{"formula": "Nb (powder, isothermal, Birch-Murnaghan fit with K' fixed at 4.03)", "source": "measured", "bulk modulus [GPa]": 171}